Experimental results

compound	pressure slope of the gap (experimental) [meV/GPa]
GaAs (direct E0 gap, linear coefficient)	108
InP (F-43m, zincblende, direct gap, linear coefficient of quadratic fit, absorption and luminescence, 298 K)	84
GaP (indirect, (100) minimum)	-17
InAs (F-43m, zincblende, direct gap, linear coefficient)	100
GaAs (direct gap, optical absorption)	125
AlSb (conduction minimum at X)	-16
Cd0.6Mn0.4Te (direct gap, linear coefficient)	79
GaAs (direct, Gamma1c conduction-band minimum)	110
GaN (P63mc, wurtzite, linear coefficient of quadratic fit, bulk GaN, optical absorption, 298 K)	47
CdSe	50
InSb (direct, conduction minimum at Gamma)	155
AlSb (indirect, (100) minimum)	-16
InSb (F-43m, zincblende)	150
GaAs0.9979N0.0021 (approximate shift rate of conduction band edge, photoluminescence under pressure, 90 K)	80
GaAs (direct gap, linear coefficient of quadratic fit, n-type undoped, photoluminescence, 5 K)	107
GaAs (film, direct (Gamma), modulated absorption under pressure)	107